Reported measurements

- Pr (low-temperature limit): Debye temperature (measured) 152 K
- Rh (effective value at T near half the Debye temperature, calorimetric): Debye temperature (measured) 350 K
- Fe: Debye temperature (measured) 420 K
- SiO2 (quartz): Debye temperature (measured) 586 K
- LaFe4Sb12: Debye temperature (measured) 305 K
- KBr0.22I0.78 (Fm-3m, rock salt, from room-temperature elastic constants, Hill average, elastic, 300 K): Debye temperature (measured) 136.4 K
- Ba8Au5.1Si40.9 (type-I clathrate): Debye temperature (measured) 270 K
- Zn (hexagonal): Debye temperature (measured) 230 K
- Si (approximate value): Debye temperature (measured) 625 K
- Ar (solid, solid argon, T^3 fit at T up to 5 K, calorimetric): Debye temperature (measured) 91.8 K
- Pb (from liquid-helium-range heat capacity, calorimetric): Debye temperature (measured) 105 K
- Ni80P20 (amorphous, elastic): Debye temperature (measured) 342 K
- RbAl(SO4)2(H2O)12 (counted per ion, not per atom, elastic): Debye temperature (measured) 141 K
- Cu (isotropic continuum average, elastic): Debye temperature (measured) 341 K
- Zn (along c, diffraction): Debye temperature (measured) 169 K
- SnSe (orthorhombic distorted rock-salt, 300 K): Debye temperature (measured) 188 K
- Dy (P63/mmc, hcp, diffraction, 298 K): Debye temperature (measured) 160 K
- Pu (calorimetric): Debye temperature (measured) 162 K
- Ti: Debye temperature (measured) 421 K
- YB66 (Fm-3c, elastic): Debye temperature (measured) 1300 K
- Al (derived from specific heat, calorimetric): Debye temperature (measured) 382 K
- NaCl (extrapolated to 0 K, calorimetric, 0 K): Debye temperature (measured) 320 K
- RbMnF3 (elastic, 4.2 K): Debye temperature (measured) 386.4 K
- ZrSi2: Debye temperature (measured) 678 K